Experimental results

formula & method & shear modulus [GPa] \\
\hline
Hf (polycrystal, hcp, commercially pure, 0.2-3% Zr, 293 K) & experiment & 56 \\
TiC (ceramic, 96% dense) & experiment & 178 \\
Ca3Fe2Si3O12 (andradite, garnet, 96 mol% andradite, 298 K) & experiment & 90 \\
Al (Fm-3m, fcc) & experiment & 26.6 \\
FeAl2O4 (hercinite) & experiment & 84 \\
NaF (polycrystal, cubic, polycrystal average from single-crystal data, 293 K) & experiment & 31 \\
Ge2S3 (amorphous, glass, listed for glass transition range) & experiment & 10.46 \\
W (fibre, 50-500 um diameter) & experiment & 155 \\
CaSO4 (anhydrite) & experiment & 33.6 \\
Si3N4 (ceramic, cutting-tool ceramic) & experiment & 120 \\
Al2O3 (R-3c, ceramic, α, 99.5% purity commercial ceramic) & experiment & 152 \\
LiCl & experiment & 19.3 \\
Fe (α, along [100]) & experiment & 115.72 \\
Nb (averaged experimental value referred to 0 K, 0 K) & experiment & 38.25 \\
Hf (P63/mmc, polycrystal, hcp, 298 K) & experiment & 56 \\
ZrN & experiment & 160 \\